Measured properties

[lab-measured] Fe72Co8B15Si5 (amorphous): saturation magnetisation = 1.69 T
[lab-measured] Fe0.362Co0.638: saturation magnetisation = 2.2 T